Reported measurements

Q: What work function has been measured for Mg (mean of several measurements)?
A: 3.46 eV.

Task: give the experimental result for ZnO (film, Al-doped, degenerate n-type).
Answer: work function 4.5 eV

Q: What work function has been measured for Ba?
A: 2.61 eV.

Q: What work function has been measured for C (polycrystal)?
A: 4.6 eV.